As measured, Ni (fit at T near theta/2, calorimetric) is found to have a Debye temperature of 440 K.
As measured, Ta (calorimetric, 1 to 20 K) is found to have a Debye temperature of 246 K.
As measured, Rh (Debye fit near T/theta = 0.3, calorimetric) is found to have a Debye temperature of 480 K.
Al (calorimetric, 0 K) was studied experimentally, and its Debye temperature equals 423 K.
As measured, Ti0.706V0.294 (β (bcc), from measured elastic constants by VRH averaging, elastic) is found to have a Debye temperature of 328 K.
VN (Fm-3m, B1, computed per mole of metal atoms only, calorimetric) was studied experimentally, and its Debye temperature equals 420 K.
As measured, BaPt4Ge12 (filled skutterudite, calorimetric) is found to have a Debye temperature of 247 K.
Na (Debye fit where heat capacity is half the Dulong-Petit value, calorimetric) was studied experimentally, and its Debye temperature equals 150 K.
As measured, Ba8Zn7.33Ge38.67 (resistivity) is found to have a Debye temperature of 220 K.
S (for 0 to 10 K) was studied experimentally, and its Debye temperature equals 165 K.
CaF2 (Fm-3m, fluorite, elastic) was studied experimentally, and its Debye temperature equals 538 K.
As measured, MgO (approximate value, elastic) is found to have a Debye temperature of 950 K.
Eu8Ga16Ge30 (type-I clathrate, calorimetric) was studied experimentally, and its Debye temperature equals 300 K.
As measured, GaSb (F-43m, zincblende, referred to 0 K, elastic, 0 K) is found to have a Debye temperature of 266.1 K.
Mg2Sn (300 K) was studied experimentally, and its Debye temperature equals 240 K.
As measured, Pu (calorimetric) is found to have a Debye temperature of 160 K.
B2O3 (amorphous, elastic) was studied experimentally, and its Debye temperature equals 276 K.
Dy (calorimetric) was studied experimentally, and its Debye temperature equals 210 K.
YS (Fm-3m, NaCl structure, from measured elastic constants, elastic) was studied experimentally, and its Debye temperature equals 387 K.
As measured, V (bcc, low-temperature limit, recommended value, calorimetric) is found to have a Debye temperature of 385 K.
KI (cubic) was studied experimentally, and its Debye temperature equals 132 K.
Ca (best fit of Debye curve to heat capacity over the range, calorimetric, 22 to 62 K) was studied experimentally, and its Debye temperature equals 226 K.
Cu (from liquid-helium-range heat capacity, calorimetric) was studied experimentally, and its Debye temperature equals 343 K.
Ga was studied experimentally, and its Debye temperature equals 320.15 K.